formula, source, vacancy formation energy [eV]
Pt (approximate value), measured, 1.3